Reported measurements

composition	Young's modulus (lab-measured) [GPa]
Cu (Fm-3m, fcc, along [110])	131
HfCoSb (polycrystal, half-Heusler, spark plasma sintered)	192
MoSi2 (I4/mmm, tetragonal, sample density 6.041 g/cm3, about 97% dense)	388.6
Au (Fm-3m, fcc, average modulus)	80
Cs (Im-3m, bcc, 298 K)	1.7
Tl	7.89
Al2O3 (ceramic, 1773 K)	177
Al (polycrystal, rolled)	69
W (polycrystal, wire)	416
SiC (ceramic, hot pressed, grade SiC-N)	453
TiC (Fm-3m, rocksalt)	430
Rh (fcc, dynamic, 293 K)	378
Be2C (Fm-3m, CaF2 type)	314.4
Al2O3 (ceramic)	375
WSe2 (suspended few-layer sheets, in the basal plane)	167.3
Al2O3 (R-3c, α, sapphire, along 75° to c)	386
Ta	177
CaCO3 (Pnma, aragonite)	80
SiC (F-43m, film, 3C, approximate, 50 nm peak indentation depth)	395
Al2O3 (film, α, thermally grown scale on FeCrAlY)	403
Mo (298 K)	326
Cu (Poisson's ratio taken as 0.33, along [110])	120
Al2O3 (polycrystal, α, 99.9% pure continuous fibre)	380
SiC (ceramic, α)	410